compound, source, density [g/cm³]
Mo (fibre), measured, 10
Gd3Ga5O12 (garnet), measured, 7.1
CaMn4Si5O14(OH)2(H2O) (santaclaraite), measured, 3.3
"Fe2TiO5 (Cmcm, pseudobrookite)", measured, 4.4